Experimental results

TlBiS2 by measurement -> melting point 740 °C
PbS (Fm-3m, rock salt) by measurement -> melting point 1111 °C
K4CdBr6 (incongruent) by measurement -> melting point 324 °C
Ti (bcc) by measurement -> melting point 1670 °C
Cd0.955Zn0.045Te by measurement -> melting point 1098 °C
YB4 (tetragonal) by measurement -> melting point 2800 °C
Gd2Si2O7 (incongruent, Ce-doped) by measurement -> melting point 1720 °C
BeAl2O4 by measurement -> melting point 1873 °C